Experimental results

SiO2 (at 589 nm, cristobalite, along c) by measurement -> refractive index 1.487